Bandgap
- KPb₂Br₅: 4.12 eV
- KGd(WO₄)₂: 4.3 eV
- K₃Ta₂AsS₁₁: 2.21 eV
- KHg: 0 eV